According to lab measurements, Ni(OH)2 (trigonal, 298 K) has a formation enthalpy of -544 kJ/mol.
According to lab measurements, LiCl (298 K) has a formation enthalpy of -408 kJ/mol.
According to lab measurements, Na2S (298 K) has a formation enthalpy of -389 kJ/mol.
According to lab measurements, Ti5Si3 (298 K) has a formation enthalpy of -619 kJ/mol.
In the laboratory, Mg2Al4Si3O10(OH)8 (sudoite, 298 K) shows a formation enthalpy of -8630 kJ/mol.
According to lab measurements, Na2SeO4 (298 K) has a formation enthalpy of -1070 kJ/mol.
In the laboratory, AlF3 (298 K) shows a formation enthalpy of -1490 kJ/mol.
In the laboratory, SiO2 (low-quartz, 298 K) shows a formation enthalpy of -911 kJ/mol.
According to lab measurements, SnO2 (298 K) has a formation enthalpy of -581 kJ/mol.
In the laboratory, SiO2 (crII, 298.15 K) shows a formation enthalpy of -911 kJ/mol.
According to lab measurements, LaCl3 has a formation enthalpy of -1070 kJ/mol.
In the laboratory, AlNi shows a formation enthalpy of -118 kJ/mol.